[measured] KGd(WO4)2 (Yb-doped, along b): linear thermal expansion coefficient = 3.6 10⁻⁶/K
[measured] CsI (cubic): linear thermal expansion coefficient = 49 10⁻⁶/K
[measured] CaSO4(H2O)2 (gypsum, from principal values, along c, 298 K): linear thermal expansion coefficient = 18 10⁻⁶/K
[measured] Al2O3 (ceramic, sintered alumina): linear thermal expansion coefficient = 7 10⁻⁶/K
[measured] CaO (cubic, 293 to 1273 K): linear thermal expansion coefficient = 14 10⁻⁶/K
[measured] PbTi0.48Zr0.52O3 (along 1, 600 K): linear thermal expansion coefficient = 4 10⁻⁶/K
[measured] Al2O3 (298 to 1000 K): linear thermal expansion coefficient = 7.5 10⁻⁶/K
[measured] Nb (Im-3m, bcc, 2273 K): linear thermal expansion coefficient = 9.8 10⁻⁶/K
[measured] Po (250 K): linear thermal expansion coefficient = 23 10⁻⁶/K
[measured] SiC (ceramic, α, sintered, density 3.10 g/cm3): linear thermal expansion coefficient = 4 10⁻⁶/K
[measured] Al0.9986Mo0.0014 (rapidly quenched foil, 0.5 wt% Mo, 573 K): linear thermal expansion coefficient = 23 10⁻⁶/K
[measured] SiO2 (quartz, in the basal plane, 273 to 573 K): linear thermal expansion coefficient = 17 10⁻⁶/K
[measured] Al2O3 (R-3c, ceramic, α, dense ceramic, probably mean from room temperature, 573 K): linear thermal expansion coefficient = 6.7 10⁻⁶/K
[measured] Ca0.7Sr0.3F2 (Fm-3m, powder, fluorite, 438 K): linear thermal expansion coefficient = 18 10⁻⁶/K
[measured] LaB6 (293 to 1073 K): linear thermal expansion coefficient = 6.4 10⁻⁶/K
[measured] Co (mean from 0 °C, 273.15 to 373.15 K): linear thermal expansion coefficient = 12 10⁻⁶/K
[measured] SiO2 (tridymite, well-ordered tridymite S, untreated, mean over axes, 473 to 573 K): linear thermal expansion coefficient = 39 10⁻⁶/K
[measured] PrCrO3 (approximate value, 1273 K): linear thermal expansion coefficient = 9 10⁻⁶/K
[measured] CaF2 (listed for H--doped CaF2, 290 K): linear thermal expansion coefficient = 21 10⁻⁶/K
[measured] SiC (ceramic, porosity below 2%, 293 to 773 K): linear thermal expansion coefficient = 4.1 10⁻⁶/K
[measured] Mn (I-43m, α, 373 to 473 K): linear thermal expansion coefficient = 24 10⁻⁶/K
[measured] Si3N4 (β, along a, 273 to 1273 K): linear thermal expansion coefficient = 3.2 10⁻⁶/K
[measured] ZnTe (F-43m, zincblende, 300 K): linear thermal expansion coefficient = 8.5 10⁻⁶/K
[measured] La(PO3)3 (amorphous): linear thermal expansion coefficient = 7.8 10⁻⁶/K